Laboratory data

formula	piezoelectric coefficient d31 (measured) [pC/N]
Al0.6Sc0.4N (typical value)	-13
BaTiO3 (ceramic, tetragonal, poled)	-79
AlN (film, effective thin-film coefficient d31,f)	-2
BeO (hexagonal, 298 K)	-0.12
PbTiO3 (film, RF magnetron sputtered)	-4.3
Pb(Zn0.3183Nb0.6367)Ti0.045O3	-980
Bi0.34Pb0.66Sc0.34Ti0.66O3 (tetragonal perovskite, [001] poled)	-44
BaTiO3 (tetragonal perovskite, single-domain, 298 K)	-38
Pb(Zn0.3333Nb0.6667)0.955Ti0.045O3 ([001]-poled, multidomain, effective 4mm symmetry, 298 K)	-970
BaTiO3 (ceramic, poled ceramic)	-78
BeO (bromellite)	-0.12
Pb(Zr0.52Ti0.48)O3 (ceramic, poled)	-97
AlN	-1.9
PbZr0.52Ti0.48O3 (film, randomly oriented film on substrate)	-102